Experiments find that LiTaO3 (R3c, unclamped, along c) has a static permittivity of 44.